[experimental] BaHBr (P4/nmm, PbFCl type): unit cell = a = 4.564 Å, c = 7.418 Å
[experimental] Fe3Si (Cu2MnAl type, small cubic cell of 2 atoms): unit cell = a = 2.82 Å
[experimental] La4B2N5 (monoclinic): unit cell = a = 12.604 Å, b = 3.662 Å, c = 9.198 Å
[experimental] SrCoF5 (SrFeF5 type): unit cell = a = 6.993 Å, b = 7.232 Å, c = 14.602 Å
[experimental] Co0.75Zn0.25Al2O4 (Fd-3m, spinel): unit cell = a = 8.101 Å
[experimental] YB2C (tetragonal): unit cell = c = 7.43 Å
[experimental] Pd2Zr0.9Nb0.1Al (polycrystal, Heusler): unit cell = a = 6.372 Å
[experimental] Bi1.67Ni0.75Nb1.50O7 (Fd-3m, pyrochlore): unit cell = a = 10.535 Å
[experimental] ZnNH4PO4 (tridymite-like, hexagonal): unit cell = a = 10.67 Å, c = 8.69 Å
[experimental] N2O (cubic, molecular centres on fcc lattice): unit cell = a = 5.66 Å
[experimental] Cd3B7O12.65S0.85 (boracite, cubic): unit cell = a = 12.484 Å
[experimental] MnFe2O4 (Fd-3m, ceramic, spinel, fired at 1330 C in CO2/H2 = 100, reducing): unit cell = a = 8.509 Å